Reported measurements

| compound | unit cell, experimental |
|---|---|
| CaBAsO5 (hexagonal) | a = 6.855 Å, c = 13.561 Å |
| SrAl11O16N (hexagonal) | a = 5.567 Å, c = 22.001 Å |
| Er5Si3 | a = 8.29 Å |
| NdS (Fm-3m, NaCl type) | a = 5.681 Å |
| UOS (tetragonal) | a = 3.84 Å, c = 6.68 Å |
| KAl11O17 (P63/mmc) | a = 5.598 Å, c = 22.71 Å |
| NaSeH (Fm-3m, NaCl type, 423 K) | a = 6.3 Å |
| FePO4 (hexagonal) | a = 5.045 Å, c = 11.2 Å |
| AgI (α, body-centred cubic anion lattice, 419 K) | a = 5.058 Å |
| Cd10(PO4)6F2 (apatite) | a = 9.32 Å |
| Cu6Ag2Pb25Bi26S68 (neyite) | a = 37.527 Å, b = 4.071 Å, c = 43.701 Å |
| Th2Al (I4/mcm, CuAl2 type) | a = 7.614 Å, c = 5.857 Å |
| Mg3Ca(CO3)4 (huntite) | a = 9.505 Å, c = 7.821 Å |
| La2O2SO4 (orthorhombic) | b = 4.192 Å |
| HgIn2Te4 (defect chalcopyrite structure uncertain, 298 K) | a = 6.186 Å, c = 12.37 Å |
| BaZrO3 (Pm-3m, powder, cubic perovskite, undoped) | a = 4.195 Å |